composition, source, electron mobility [cm²/(V s)]
"CdSe (P63mc, wurtzite, high-purity, 300 K)", experimental, 800
"Ce0.1Co4Sb12 (1.9e+20 carriers per cm³, filled skutterudite, nominal filling, 4.7% void occupancy found)", experimental, 14.9
"Si (low-field, n-type, doping 1e17 cm-3)", experimental, 710
"ZnO (n-type with excess Zn, resistivity 7-30 ohm cm)", experimental, 125
"ZnO (film, 1.4e+20 carriers per cm³, n-type, Al-doped 1.9 at.%, ALD at 200 C)", experimental, 14.3
"GaP (film, n-type, LPE layer grown with excess Ga2O3 (O-doped), Hall, 1000 K)", experimental, 12.5
"ZnO (P63mc, film, 5.4e+19 carriers per cm³, wurtzite, Al-doped)", experimental, 27.8
TiO2 (1200 K), experimental, 0.17
"AlP (zincblende, drift, 300 K)", experimental, 60
"GaAs (As+ and SiF+ dual-implanted thin active layer, annealed 1050 C for 6 s, 44% activation, Hall, 298 K)", experimental, 2620
"SiO2 (amorphous, fused quartz, average over fields of 12 to 211 kV/cm, drift, 298 K)", experimental, 20.6
"BaSnO3 (film, 7.2e+19 carriers per cm³, perovskite, La-doped, 30 nm MBE film on PrScO3)", experimental, 150
"Ga0.25In0.75As0.5P0.5 (film, 1e+15 carriers per cm³, undoped, MOVPE, lattice-matched to InP, 1.3 um emission, 300 K)", experimental, 5900
"C (film, diamond, n-type, P-doped 1e18 cm-3, Hall, 298 K)", experimental, 180
"InAs (F-43m, zincblende, impurity concentration 2.3e16 cm-3)", experimental, 24000
"InP (film, MOVPE layer, solid red phosphorus source, approximate, 300 K)", experimental, 3600
"GaAs (4.7e+17 carriers per cm³, n-type, Te-doped, Hall, 300 K)", experimental, 2361
"GaAs (F-43m, zincblende, semi-insulating wafer, supplier specification)", experimental, 4920
"InP (film, n-type, 1.7 um thick epilayer, Hall, 77 K)", experimental, 73000
"Ga2O3 (film, 1.1e+20 carriers per cm³, β, Si-doped, homoepitaxial PLD film on (010) substrate, Hall)", experimental, 29.1
"InP (film, epitaxial on GaAs:Cr, carrier density above 1e16 cm-3)", experimental, 3100
"Sn (gray tin, heavy electron, lightly doped, 270 K)", experimental, 3000
"GaAs0.99Sb0.01 (film, vapour-grown epitaxial film, 77 K)", experimental, 4975
GaN, experimental, 1200